By experiment, one obtains for Cu2FeSiS4 (orthorhombic) a unit cell of b = 6.41 Å.
By experiment, one obtains for GdFe5 a unit cell of a = 4.92 Å, c = 4.11 Å.
Measurements on MgSiO3 (R-3, akimotoite (ilmenite type), 298 K) yield a unit cell of a = 4.75 Å, c = 13.51 Å.
By experiment, one obtains for Al (cubic) a unit cell of a = 4.05 Å.
By experiment, one obtains for Ag8SnSe6 (cubic) a unit cell of a = 11.05 Å.
By experiment, one obtains for Ba(Sc0.5Re0.5)O3 (Fm-3m, (NH4)3FeF6 type) a unit cell of a = 8.16 Å.
By experiment, one obtains for C6N9H3LiCl (poly(triazine imide) intercalated with LiCl, hexagonal) a unit cell of a = 8.47 Å, c = 6.75 Å.
Measurements on BeO (P63mc, bromellite, wurtzite type) yield a unit cell of a = 2.69 Å, c = 4.34 Å.
Measurements on BiVO4 (I41/amd, zircon) yield a unit cell of a = 7.3 Å, c = 6.46 Å.
By experiment, one obtains for Hf2PbC (P63/mmc, M2AX (211 MAX phase)) a unit cell of c = 14.46 Å.
Measurements on FeSi2 (film, β, nanocrystalline sputtered film, annealed) yield a unit cell of a = 9.83 Å, b = 7.71 Å, c = 7.8 Å.
Measurements on Co2Ge3Te3 (cubic) yield a unit cell of a = 8.73 Å.